Experimental results

Q: What unit cell has been measured for ThGeO4 (I41/a, scheelite type)?
A: a = 5.145 Å.

Q: What unit cell has been measured for MnAlGe (P4/nmm, Cu2Sb type)?
A: a = 3.914 Å, c = 5.933 Å.

Task: give the experimental result for NiF2 (tetragonal).
Answer: unit cell a = 4.651 Å, c = 3.084 Å

Q: What unit cell has been measured for (NH4)2BaFe(NO2)6 (J2_1 or related structure)?
A: a = 10.5 Å.

Q: What unit cell has been measured for CoPSe (Pa-3, pyrite type, high-pressure modification, 298 K)?
A: a = 5.63 Å.

Q: What unit cell has been measured for Ni3S4 (Fd-3m, spinel)?
A: a = 9.52 Å.

Task: give the experimental result for GeO2 (P3121, α-quartz type, 299 K).
Answer: unit cell a = 4.987 Å, c = 5.652 Å

Task: give the experimental result for H3BO3 (sassolite, triclinic).
Answer: unit cell a = 7.04 Å, b = 7.04 Å, c = 6.56 Å

Q: What unit cell has been measured for Pb8Na2(PO4)6 (P63/m, apatite)?
A: a = 9.722 Å, c = 7.193 Å.

Task: give the experimental result for TaSe2 (P63/mmc, 2H).
Answer: unit cell a = 3.43 Å, c = 12.71 Å

Task: give the experimental result for Tl2SiS3 (triclinic).
Answer: unit cell a = 6.691 Å

Q: What unit cell has been measured for VF5 (VF5 type)?
A: a = 5.4 Å, b = 16.72 Å, c = 7.53 Å.

Q: What unit cell has been measured for GdFe4Al8 (I4/mmm, ThMn12 type)?
A: a = 8.75 Å, c = 5.01 Å.

Task: give the experimental result for IrSi3 (hexagonal).
Answer: unit cell a = 4.354 Å, c = 6.628 Å

Q: What unit cell has been measured for Ni50.14Ti49.86 (B19' martensite, unique axis c setting, 293 K)?
A: a = 2.894 Å, b = 4.64 Å, c = 4.125 Å.

Task: give the experimental result for GeS2 (GeS2 type, rhombic).
Answer: unit cell a = 11.683 Å, b = 22.385 Å

Q: What unit cell has been measured for Pr7O6(BO3)(PO4)2 (monoclinic)?
A: b = 17.651 Å.

Task: give the experimental result for TaCr2 (P63/mmc, MgZn2 type (C14)).
Answer: unit cell a = 4.932 Å, c = 8.082 Å

Task: give the experimental result for Ru2Th.
Answer: unit cell a = 7.651 Å

Task: give the experimental result for EuTe (normal pressure).
Answer: unit cell a = 6.59 Å

Q: What unit cell has been measured for W2N (Pm-3m, Fe4N type)?
A: a = 4.12 Å.

Task: give the experimental result for K2HfF6 (monoclinic).
Answer: unit cell a = 6.54 Å, b = 11.39 Å, c = 6.87 Å

Task: give the experimental result for La0.6Sr0.4MnO2.5 (brownmillerite).
Answer: unit cell a = 5.42 Å, b = 16.622 Å, c = 5.517 Å

Q: What unit cell has been measured for PbHfO3 (pseudo-orthorhombic perovskite, pseudo-orthorhombic perovskite subcell)?
A: a = 4.136 Å, b = 4.136 Å, c = 4.099 Å.